In the laboratory, Nb0.65U0.35 (polycrystal, for U, 1473 to 1773 K) shows an activation energy of diffusion of 275 kJ/mol.
According to lab measurements, Cr0.0349Zr0.9651 (polycrystal, for Zr, 1196 to 1518 K) has an activation energy of diffusion of 169 kJ/mol.
In the laboratory, La (γ (bcc), for La) shows an activation energy of diffusion of 125 kJ/mol.
According to lab measurements, Al (fcc, for Al) has an activation energy of diffusion of 127 kJ/mol.
According to lab measurements, Mg (P63/mmc, hcp, for Mg, along c, 775 to 906 K) has an activation energy of diffusion of 139 kJ/mol.
According to lab measurements, K (bcc, first term of two-exponential fit, for K) has an activation energy of diffusion of 37 kJ/mol.
In the laboratory, Fe (Im-3m, α, bcc, ferromagnetic range, for Co) shows an activation energy of diffusion of 260 kJ/mol.
According to lab measurements, Nb (for Ta, 1376 to 2346 K) has an activation energy of diffusion of 416 kJ/mol.